Experiments find that Te (at 550 nm) has a reflectance of 50 %.

Experiment gives CuFeS2 (I-42d, at 625 nm, chalcopyrite, mean, unpolarised light, natural ore grains) a reflectance of 47.4 %.

Experiment gives Ag3AuSe2 (I4132, at 400 nm, fischesserite) a reflectance of 33.4 %.

Experiments find that FeS2 (pyrite, white light (3050 K source), relative to pyrite 54.5%, 298 K) has a reflectance of 54.5 %.

Experiment gives IrSbS (at 586 nm, tolovkite) a reflectance of 42.9 %.

Experiments find that Si (at 250 nm, typical value, 298 K) has a reflectance of 61 %.

Experiments find that Al (at 700 nm, polished surface, 293 K) has a reflectance of 89 %.

Experiments find that Pb2Mn2Si2O9 (Pbcn, at 400 nm, kentrolite, R1, minimum reflectance direction) has a reflectance of 14.7 %.